| formula | melting point [°C], experimental |
|---|---|
| Mg(NO3)2(H2O)6 (nitromagnesite, monoclinic, melts in its own water of crystallisation) | 90 |